Q: What unit cell has been measured for CdIn2Te4 (I-4)?
A: a = 6.19 Å.

Task: give the experimental result for Co2TiO4 (Fd-3m, spinel).
Answer: unit cell a = 8.43 Å

Q: What unit cell has been measured for TaS2 (powder, trigonal)?
A: a = 3.36 Å, c = 5.89 Å.

Q: What unit cell has been measured for Y3Ga3Cr0.2In1.8O12 (Ia-3d, garnet)?
A: a = 12.51 Å.

Task: give the experimental result for SnO (P4/nmm, litharge type (B10)).
Answer: unit cell a = 3.8 Å

Q: What unit cell has been measured for Au0.932Sn0.068 (Fm-3m, fcc (A1), solid solution limit)?
A: a = 4.11 Å.

Q: What unit cell has been measured for Ba(Y0.5Ta0.5)O3 (perovskite, (NH4)3FeF6 structure)?
A: a = 8.43 Å.

Q: What unit cell has been measured for NH4NiF3 (perovskite, doubled cubic or pseudocubic cell, 8 ABX3 formulas)?
A: a = 8.15 Å.

Q: What unit cell has been measured for H4Si4O10(H2O)0.5 (P4/ncc, tetragonal)?
A: a = 7.64 Å, c = 15.1 Å.

Q: What unit cell has been measured for CuAlTe2 (I-42d, chalcopyrite)?
A: a = 5.97 Å, c = 11.8 Å.

Task: give the experimental result for KCr(SO4)2(H2O)12 (Pa-3, H4_13 (alum)).
Answer: unit cell a = 12.13 Å

Q: What unit cell has been measured for Ti2SnC (P63/mmc, H phase (Cr2AlC type))?
A: c = 13.67 Å.

Task: give the experimental result for SrBAsO5 (hexagonal).
Answer: unit cell a = 7.06 Å, c = 6.9 Å

Task: give the experimental result for LiAl5O8 (spinel type).
Answer: unit cell a = 7.9 Å

Q: What unit cell has been measured for La2Hf2O7 (Fd-3m, pyrochlore)?
A: a = 10.78 Å.

Q: What unit cell has been measured for BaThO3 (Pm-3m, cubic)?
A: a = 4.48 Å.

Task: give the experimental result for Y0.96Pr0.04Ba2Cu3O7 (polycrystal, oxygen content 7-δ).
Answer: unit cell a = 3.82 Å, b = 3.89 Å, c = 11.67 Å

Task: give the experimental result for Se (trigonal).
Answer: unit cell a = 4.35 Å, c = 4.94 Å

Task: give the experimental result for SiO2 (tridymite, hexagonal).
Answer: unit cell a = 5.05 Å, c = 8.26 Å

Task: give the experimental result for ZnGeP2 (I-42d, CuFeS2 type).
Answer: unit cell a = 5.46 Å, c = 10.75 Å

Q: What unit cell has been measured for SiO2 (coesite)?
A: a = 7.14 Å, b = 12.45 Å, c = 7.17 Å.

Q: What unit cell has been measured for Ti0.97Mo0.03H1.6 (γ (fcc hydride), 298 K)?
A: a = 4.44 Å.

Q: What unit cell has been measured for Sr4OI6 (hexagonal)?
A: a = 10.45 Å, c = 8.01 Å.

Q: What unit cell has been measured for AgGd5S8 (I-43d, Th3P4 type)?
A: a = 8.38 Å.